Table 4. Band gap of some solids
Material	Eg (eV)
Tl2O3	1.4
TlGaSnSe4	1.95